Laboratory data

In the laboratory, InP (conductivity) shows an electron mass of 0.077 m_e.
In the laboratory, CdS (P63mc, wurtzite, density-of-states, 300 K) shows an electron mass of 0.25 m_e.
According to lab measurements, InSb (at conduction band minimum) has an electron mass of 0.013 m_e.
In the laboratory, GaAs (298 K) shows an electron mass of 0.0635 m_e.
According to lab measurements, KI (polaron mass) has an electron mass of 0.536 m_e.
According to lab measurements, AgCl (band mass without polaron enhancement) has an electron mass of 0.3 m_e.
In the laboratory, Ge (Fd-3m, diamond, density-of-states, per valley, 298 K) shows an electron mass of 0.22 m_e.
According to lab measurements, KI (Fm-3m, rock salt, polaron mass) has an electron mass of 0.54 m_e.
According to lab measurements, InSb (F-43m, zinc blende) has an electron mass of 0.0118 m_e.
According to lab measurements, GaN (P63mc, wurtzite, transverse) has an electron mass of 0.2 m_e.
According to lab measurements, Hg0.8025Cd0.1975Te (8e+15 carriers per cm³, n-type, degenerate, at the Fermi level, 4.2 K) has an electron mass of 0.0092 m_e.
In the laboratory, La2.91Se4 (density-of-states, La-vacancy composition, 1 to 10 K) shows an electron mass of 2.3 m_e.
According to lab measurements, PbS (Fm-3m, rock-salt, L-point conduction band minimum, relative to <111>, longitudinal) has an electron mass of 0.105 m_e.
According to lab measurements, GaN has an electron mass of 0.2 m_e.
In the laboratory, SiC (R3m, 15R, in the basal plane) shows an electron mass of 0.28 m_e.
In the laboratory, SiC (X-point minimum, n-type, photon energy 10.4 meV, longitudinal) shows an electron mass of 0.67 m_e.